Values from experiment

K2Ca(SO4)2(H2O) (P21/m, syngenite) by measurement -> density 2.603 g/cm³
Th2N2(NH) (powder, monoclinic) by measurement -> density 9.76 g/cm³
Mo3Be by measurement -> density 8.425 g/cm³
MoO3 (orthorhombic) by measurement -> density 4.692 g/cm³
Sb (rhombohedral) by measurement -> density 6.6 g/cm³
CaF2 (Kodak Irtran 3) by measurement -> density 3.18 g/cm³
Be2SiO4 (phenacite) by measurement -> density 3 g/cm³
Fe (crystal at melting point, 1808 K) by measurement -> density 7.3 g/cm³
Ga (printed as specific gravity) by measurement -> density 5.9 g/cm³
V6Si5 (Immm, Ti6Ge5 type) by measurement -> density 5.09 g/cm³
LuB2 (hexagonal) by measurement -> density 9.76 g/cm³
(NH4)2SO4 by measurement -> density 1.766 g/cm³
Sn2S3 (Pnma, ottemannite, synthetic) by measurement -> density 4.87 g/cm³
UMn2 (fcc) by measurement -> density 12.57 g/cm³
(N2H5ClO4)2(H2O) (monoclinic) by measurement -> density 1.939 g/cm³
HfC (cubic face-centered) by measurement -> density 12.65 g/cm³
CaTh(PO4)2 (P21/c, brabantite, monazite type, X-ray density, natural mineral heated to 900 C) by measurement -> density 5.28 g/cm³
BaSO4 (Pnma, barite, given as specific gravity) by measurement -> density 4.45 g/cm³
BeAl2O4 (orthorhombic, 298 K) by measurement -> density 3.65 g/cm³
KGa(SO4)2(H2O)12 by measurement -> density 1.895 g/cm³
CuAlO2 (R-3m, delafossite) by measurement -> density 5.06 g/cm³
CaAl2Si3O10(H2O)3 (scolecite) by measurement -> density 2.25 g/cm³
Zr0.8Y0.4O2.2 (cubic, 298 K) by measurement -> density 5.75 g/cm³
KF (295 K) by measurement -> density 2.48 g/cm³
Ba(SCN)2(H2O)2 (291 K) by measurement -> density 2.286 g/cm³
Sc (P63/mmc, close-packed hexagonal) by measurement -> density 2.99 g/cm³
KAlSi3O8 (sanidine) by measurement -> density 2.6 g/cm³
BeAl2O4 (chrysoberyl, natural mineral, specific gravity) by measurement -> density 3.7 g/cm³
Li3PO4(H2O)12 by measurement -> density 1.645 g/cm³
UGa5Co (P4/mmm, HoGa5Co type, X-ray density) by measurement -> density 8.88 g/cm³
Zr6B311 (theoretical (X-ray) density) by measurement -> density 2.6 g/cm³
Ca2B6O11(H2O)5 (colemanite, typical value for natural mineral) by measurement -> density 2.42 g/cm³